Reported measurements

Experiment gives Ag0.297Pd0.703 (composition converted from weight percent) a resistivity of 40 μΩ cm.
Experiments find that NbN0.87 (77 K) has a resistivity of 62.4 μΩ cm.
Experiment gives Mg (conductivity, pure, 273 K) a resistivity of 4.31 μΩ cm.
Experiments find that Pd has a resistivity of 10.1 μΩ cm.
Experiments find that Na (polycrystal, 78.2 K) has a resistivity of 0.8 μΩ cm.
Experiments find that NiSi2 (film, UHV-evaporated Ni on single-crystal Si, annealed 750-800 C in UHV, 298 K) has a resistivity of 35 μΩ cm.
Experiment gives Pu (Fddd, γ, high-temperature phase) a resistivity of 110.5 μΩ cm.
Experiment gives Cu0.7Zn0.3 (brass, 30 Zn 70 Cu, 90 K) a resistivity of 5 μΩ cm.